Laboratory data

Experiments find that PoO2 (Fm-3m, fluorite type) has a unit cell of a = 5.59 Å.
Experiments find that Na1.8Be0.9Si1.1O4 (powder) has a unit cell of a = 4.92 Å, b = 9.876 Å, c = 13.922 Å.
Experiment gives LiNb6O15F (orthorhombic) a unit cell of a = 16.64 Å, b = 3.96 Å, c = 8.89 Å.
Experiments find that Yb2P6O18(H2O)16 has a unit cell of a = 16.019 Å, b = 19.99 Å, c = 9.699 Å.
Experiment gives Sr(Sr0.5U0.5)O3 (orthorhombic perovskite) a unit cell of a = 6.22 Å, b = 8.65 Å, c = 6.01 Å.
Experiments find that Fe2SiO4 (fayalite) has a unit cell of a = 10.46 Å, b = 6.082 Å, c = 4.815 Å.
Experiments find that Nb0.8Sn0.2 (Pm-3n, A15, heat-treated 1823 K, 4 hours) has a unit cell of a = 5.283 Å.
Experiments find that Ga3Lu (Pm-3m, Cu3Au type) has a unit cell of a = 4.19 Å.
Experiment gives KAlSiO4 (H2_8) a unit cell of a = 5.17 Å, c = 8.67 Å.
Experiments find that Mn5Zn21 (γ-brass) has a unit cell of a = 9.16 Å.
Experiments find that Cu2.025Mn0.975SnSe4 (tetragonal) has a unit cell of a = 5.761 Å, c = 11.366 Å.
Experiment gives SnSe (bulk) a unit cell of a = 4.44 Å, b = 4.15 Å, c = 11.5 Å.
Experiments find that Mo2O5(OH) (orthorhombic, 293 K) has a unit cell of a = 3.888 Å, b = 14.082 Å, c = 3.734 Å.
Experiment gives CuTb3SiSe7 (hexagonal) a unit cell of c = 6.013 Å.
Experiments find that Ni2Si (powder, δ) has a unit cell of b = 5.009 Å.
Experiments find that Zr3Sb (Pm-3n, Cr3Si type) has a unit cell of a = 5.634 Å.